{"formula": "YBa2Cu3O6.93 (optimal doping, approximate)", "source": "measured", "superconducting temperature [K]": 94}
{"formula": "Li3Ca2C6 (stage 1)", "source": "measured", "superconducting temperature [K]": 11.15}
{"formula": "Bi2Sr2Ca4Cu5O14 (film, n = 5, zero resistance, oxygen content nominal)", "source": "measured", "superconducting temperature [K]": 30}
{"formula": "Bi2Sr2CaCu2O8 (oxygen excess delta, optimum Tc)", "source": "measured", "superconducting temperature [K]": 96}
{"formula": "MoC (cubic, unstable)", "source": "measured", "superconducting temperature [K]": 9.6}
{"formula": "Rb2KC60 (powder, fcc, nominal composition, sample 2)", "source": "measured", "superconducting temperature [K]": 26.4}
{"formula": "NdMo6S8", "source": "measured", "superconducting temperature [K]": 3.3}
{"formula": "DyBa2Cu4O8 (Cmmm, 124, maximum Tc)", "source": "measured", "superconducting temperature [K]": 77}
{"formula": "La1.92Sr0.08CuO4 (Cmce, oxygen-deficient)", "source": "measured", "superconducting temperature [K]": 10}
{"formula": "Bi2Sr2CaCu2O8 (Bi-2212, grown by electrocrystallization)", "source": "measured", "superconducting temperature [K]": 90}
{"formula": "Cd (bulk)", "source": "measured", "superconducting temperature [K]": 0.52}
{"formula": "Cu2Mo6Se8 (hR15 (Mo6PbS8))", "source": "measured", "superconducting temperature [K]": 5.9}